RbCl (solid compared with melt, probably near melting point, for Rb-Cl) by measurement -> bond length 3.4 Å
Mg2SiO4 (Pnma, forsterite, Mg(1)-O(1), two bonds, for Mg-O) by measurement -> bond length 2.1 Å